Experimental results

- Ge0.32Si0.68 (amorphous, hydrogenated alloy (a-Ge-Si:H), for Ge-Ge): bond length (experimental) 2.45 Å
- Mg3P2 (Ia-3, Tl2O3 type, for Mg-P): bond length (experimental) 2.55 Å
- C (α, hexagonal (graphite), for C-C): bond length (experimental) 1.42 Å
- PtAs2 (Pa-3, pyrite, for As-As): bond length (experimental) 2.409 Å
- AgI (P63mc, wurtzite, for Ag-I, 298 K): bond length (experimental) 2.814 Å
- BaUO3 (Pm-3m, perovskite, for U-O): bond length (experimental) 2.2 Å
- LiAlSiO4 (β-eucryptite, average apparent distance, for Al-O, 803 K): bond length (experimental) 1.727 Å
- Ag3PO4 (mean P-O length in phosphate ion, for P-O): bond length (experimental) 1.51 Å
- Sc3As2 (Hf3P2 type, average over six Sc neighbours, for Sc-As): bond length (experimental) 2.77 Å
- V2O3 (mean metal-ligand distance, 6-coordinate, for V-O): bond length (experimental) 2.01 Å
- NaNH4SO4(H2O)2 (P212121, lecontite, phase I, Na-O(6'), for Na-O, 298 K): bond length (experimental) 2.419 Å
- Th (fcc, atomic spacing along slip direction, for Th-Th): bond length (experimental) 3.6 Å